- CaTiSiO5 (monoclinic): melting point (measured) 1655 K
- K (Im-3m, bcc): melting point (measured) 336.1 K
- Al6Si2O13 (ceramic, mullite): melting point (measured) 2100 K
- Ge (diamond cubic): melting point (measured) 1210 K
- H2SeO4: melting point (measured) 331.15 K
- LiBF4: melting point (measured) 577 K
- EuCl3: melting point (measured) 894 K
- H2SO4: melting point (measured) 283.7 K